Pb (metallurgical, not electrodeposited) | experimental | resistivity 20.6 μΩ cm
Sm (293 K) | experimental | resistivity 94.1 μΩ cm
CrB (298 K) | experimental | resistivity 68.729 μΩ cm
Sb (film) | experimental | resistivity 100 μΩ cm
Cu (commercial purity, electrolytic tough pitch, 293 K) | experimental | resistivity 1.75 μΩ cm
YBa2Cu4O8 (ab-plane, normal state, in the basal plane, 100 K) | experimental | resistivity 20 μΩ cm
W (ideally pure element, intrinsic part, 150 K) | experimental | resistivity 2.11 μΩ cm
Mo (Im-3m, bcc (A2), 273 K) | experimental | resistivity 5.03 μΩ cm
Rb (Im-3m, A2, 273 K) | experimental | resistivity 11.5 μΩ cm
Y (hexagonal, in the basal plane) | experimental | resistivity 72 μΩ cm
Cu0.8701Pd0.1299 (300 K) | experimental | resistivity 12.16 μΩ cm
Pb (fcc, 473 K) | experimental | resistivity 36.48 μΩ cm
Co (293 K) | experimental | resistivity 6.34 μΩ cm
Sb (residual resistivity subtracted, 80 K) | experimental | resistivity 7.2 μΩ cm
Pt0.761Ru0.239 (composition converted from wt% Ru) | experimental | resistivity 46 μΩ cm
Cd (hcp, 293 K) | experimental | resistivity 6.83 μΩ cm
ZrB2 | experimental | resistivity 4.6 μΩ cm
Ag42.5In42.5Yb15 (icosahedral quasicrystal, electrical conductivity, 298 K) | experimental | resistivity 194.6 μΩ cm
Pt (Fm-3m, fcc, 273 K) | experimental | resistivity 9.81 μΩ cm
Ag0.9Pd0.1 | experimental | resistivity 6.39 μΩ cm
SrRuO3 (approximate, 77 K) | experimental | resistivity 50 μΩ cm
Zr (commercially pure, grade 702) | experimental | resistivity 44 μΩ cm
Nb0.4V0.6 (arc-melted, annealed, 300 K) | experimental | resistivity 35 μΩ cm
VN (Fm-3m, B1) | experimental | resistivity 85 μΩ cm